## HoNi1.09Al0.91 (P-62m, Fe2P type, for Ho)
Experimental results
effective paramagnetic moment: 10.6 μB

## Mn2O3 (from room-temperature susceptibility, not a Curie-Weiss fit, for Mn, 298 K)
Experimental results
effective paramagnetic moment: 4.9 μB

## GdB6 (for Gd)
Experimental results
effective paramagnetic moment: 8 μB

## KUF5 (for U)
Experimental results
effective paramagnetic moment: 3.3 μB

## Cs2CoCl4 (for Co, along principal axis 1, 83.8 K)
Experimental results
effective paramagnetic moment: 4.42 μB

## CsCuCl3 (for Cu, 90 K)
Experimental results
effective paramagnetic moment: 1.93 μB

## K2Mn(SO4)2(H2O)6 (for Mn, 300 K)
Experimental results
effective paramagnetic moment: 5.92 μB

## Mn3O4 (spinel, for Mn)
Experimental results
effective paramagnetic moment: 5.27 μB

## VONH2 (for V)
Experimental results
effective paramagnetic moment: 2.22 μB

## KCr(SO4)2(H2O)12 (for Cr, 300 K)
Experimental results
effective paramagnetic moment: 3.86 μB

## Cs2CuF6 (Fm-3m, K2PtCl6 type, for Cu)
Experimental results
effective paramagnetic moment: 1.55 μB

## Cs2CuCl4 (component along the complex's 4-fold axis, for Cu, along parallel to 4-fold axis of CuCl4, 300 K)
Experimental results
effective paramagnetic moment: 2.18 μB